Experimental results

When PbTe (5.6e+16 carriers per cm³, p-type, 300 K) is measured, the electronic permittivity is 34. When CdS (P63mc, wurtzite, along c, 290 K) is measured, the electronic permittivity is 5.4. When Si3N4 (amorphous) is measured, the electronic permittivity is 3.8. When SiC (approximate, square of refractive index) is measured, the electronic permittivity is 6.7.